Laboratory data

Hg2Br2 (298 K) by measurement -> formation enthalpy -48.7 kcal/mol
HfB (298 K) by measurement -> formation enthalpy -47 kcal/mol
CaO by measurement -> formation enthalpy -151.9 kcal/mol
KH (Fm-3m, rock-salt, 298 K) by measurement -> formation enthalpy -13.6 kcal/mol
VB (298 K) by measurement -> formation enthalpy -33.1 kcal/mol
Pr2O3 by measurement -> formation enthalpy -437 kcal/mol
NaH2PO4(H2O) (298 K) by measurement -> formation enthalpy -438.1 kcal/mol
ZrN (Fm-3m, NaCl type, 298 K) by measurement -> formation enthalpy -82.2 kcal/mol